Consider Li₂EuGeS₄, which has an energy gap of 2.54 eV.

CuGe₂P₃'s energy gap is 0.9 eV.